{"formula": "Si", "source": "lab-measured", "electron affinity [eV]": 4.018}